Measured properties

(NH4)2MoBr5(H2O) by measurement -> unit cell a = 14.423 Å, b = 10.373 Å, c = 7.516 Å
Mg14Nd2Y (β, face-centred, precipitate in aged Mg-Y-Nd alloy) by measurement -> unit cell a = 22.3 Å
HgI2 (P42/nmc, red, tetragonal (C13)) by measurement -> unit cell a = 4.357 Å
MnO2 (P42/mnm, pyrolusite) by measurement -> unit cell a = 4.4 Å, c = 2.874 Å
Pb9Sb8S21 (semseyite, monoclinic) by measurement -> unit cell b = 11.936 Å
KB5O8 (α) by measurement -> unit cell a = 8.383 Å
HgAl2S4 (tetragonal, chalcopyrite type) by measurement -> unit cell a = 5.49 Å
CdHg(SCN)4 (tetragonal) by measurement -> unit cell c = 4.22 Å
CdSb2O6 (P-31m, PbSb2O6 type) by measurement -> unit cell a = 5.24 Å, c = 4.8 Å
Ni48Mn39In13 (Pm-3m, polycrystal, B2, ribbon annealed at 1173 K, 298 K) by measurement -> unit cell a = 2.999 Å
Al3Ti (I4/mmm, tI8) by measurement -> unit cell a = 3.84 Å, c = 8.596 Å
PbTeO3 (monoclinic) by measurement -> unit cell a = 26.442 Å, b = 4.601 Å, c = 17.89 Å
YVO4 (I41/amd, zircon type) by measurement -> unit cell a = 7.144 Å
Cs2UO4 (ceramic, hot-pressed sample, 298 K) by measurement -> unit cell a = 4.4 Å, c = 14.831 Å
PdCl2 (α) by measurement -> unit cell a = 3.81 Å, b = 11.08 Å, c = 3.34 Å
Cu3(CO3)2(OH)2 (azurite) by measurement -> unit cell a = 10.35 Å, b = 5.85 Å
CuGd3SiS7 (hexagonal) by measurement -> unit cell c = 5.67 Å
Ti (α, hP2, 298 K) by measurement -> unit cell a = 2.95 Å, c = 4.684 Å
B (polycrystal, tetragonal, 192-atom cell) by measurement -> unit cell a = 10.12 Å, c = 14.14 Å
Kr (Fm-3m, fcc, 80 K) by measurement -> unit cell a = 5.721 Å
YBa2Cu3O6 (tetragonal, oxygen-deficient) by measurement -> unit cell a = 3.859 Å, c = 11.8 Å
CdTl2SnSe4 (α, tetragonal) by measurement -> unit cell a = 8.049 Å, c = 6.857 Å
Rb2Nb(O2)Cl5 (Fm-3m, K2PtCl6 type) by measurement -> unit cell a = 10.02 Å
Zr (Im-3m, β (bcc, W type), phase stable above 1138 K) by measurement -> unit cell a = 3.609 Å